Experimental results

Task: give the experimental result for U (β, tetragonal).
Answer: unit cell a = 10.76 Å, c = 5.66 Å

Q: What unit cell has been measured for SiO2 (α-cristobalite, 296 K)?
A: a = 4.971 Å, c = 6.929 Å.

Task: give the experimental result for Al2O3 (α).
Answer: unit cell c = 12.96 Å

Task: give the experimental result for Hf2AlC (P63/mmc).
Answer: unit cell a = 3.28 Å, c = 14.36 Å

Task: give the experimental result for FeV2O4 (Fd-3m, spinel).
Answer: unit cell a = 8.455 Å

Task: give the experimental result for CsClO4 (H0_5 type, 513 K).
Answer: unit cell a = 7.99 Å

Q: What unit cell has been measured for GaN (P63mc, wurtzite, 300 K)?
A: a = 3.175 Å, c = 5.158 Å.

Q: What unit cell has been measured for Nd(Nd0.03Fe0.81Mo0.16)12?
A: a = 8.591 Å, c = 4.791 Å.

Q: What unit cell has been measured for UBe13 (Fm-3c, NaZn13 type)?
A: a = 10.256 Å.

Task: give the experimental result for HfCo2 (Fd-3m, MgCu2 type).
Answer: unit cell a = 6.908 Å

Q: What unit cell has been measured for UN?
A: a = 4.889 Å.

Q: What unit cell has been measured for NH4H2AsO4 (tetragonal, paraelectric, 216 K)?
A: a = 7.679 Å, c = 7.715 Å.

Task: give the experimental result for KLaF4 (Fm-3m, α, cubic fluorite type, unannealed, metal atoms statistically distributed).
Answer: unit cell a = 5.944 Å

Q: What unit cell has been measured for ThTl3 (Pm-3m, L1_2)?
A: a = 4.751 Å.

Q: What unit cell has been measured for Ni2Yb (Fd-3m, C15 Cu2Mg type)?
A: a = 7.06 Å.

Task: give the experimental result for Cs(NbO)P2O7.
Answer: unit cell a = 4.925 Å, b = 8.887 Å, c = 18.365 Å